Values from experiment

Tm2(OH)4SO4 (powder) | experimental | monoclinic angle β 100.25 °
CoAs2 (arsenopyrite, 298 K) | experimental | monoclinic angle β 116.43 °
LuO(OH) (monoclinic) | experimental | monoclinic angle β 109.5 °
As2PbS4 (monoclinic) | experimental | monoclinic angle β 90 °
(NH4)4HPMo11NiO39 (powder, monoclinic) | experimental | monoclinic angle β 109.58 °
K0.54Sn3.54Bi11.46Se21 | experimental | monoclinic angle β 112.06 °
Rb2CoI4 (Sr2GeS4 type) | experimental | monoclinic angle β 109.8 °
Na2CaZrSi2O7F2 (burpalite) | experimental | monoclinic angle β 90.039 °
O (α, below -243.3 C) | experimental | monoclinic angle β 132.53 °
AgAlP2Se6 (monoclinic) | experimental | monoclinic angle β 98.46 °
LaPt2Ge2 | experimental | monoclinic angle β 90.72 °
Cd2Bi6S11 (monoclinic) | experimental | monoclinic angle β 90.39 °
Eu2(BN2)I (monoclinic) | experimental | monoclinic angle β 91.215 °
Cu5AgPbS4 (furutobeite) | experimental | monoclinic angle β 101.57 °
(NO)Dy2(NO3)7(H2O)4 | experimental | monoclinic angle β 92.92 °
TbCs(PO3)4 (type VI) | experimental | monoclinic angle β 100 °